## Fe3Al
Measured results
density: 6.72 g/cm³

## Kr (solid, 85 K)
Measured results
density: 3 g/cm³

## FeSbTe (P21/c, arsenopyrite type, 298 K)
Measured results
density: 7.97 g/cm³

## Sn (β (white, tetragonal))
Measured results
density: 7.298 g/cm³

## NH4Al(SO4)2(H2O)12 (tschermigite, cubic)
Measured results
density: 1.64 g/cm³

## VSi2
Measured results
density: 4.63 g/cm³

## Sn (β, tetragonal, 293 K)
Measured results
density: 7.28 g/cm³

## HgBr2 (rhombic)
Measured results
density: 6.05 g/cm³

## Ag2Te (α, monoclinic)
Measured results
density: 8.41 g/cm³

## SrSO4 (celestine)
Measured results
density: 3.96 g/cm³

## MgSO4(H2O) (C2/c, kieserite)
Measured results
density: 2.571 g/cm³

## (NH4)2Ce2(SO4)4(H2O)8 (298 K)
Measured results
density: 2.523 g/cm³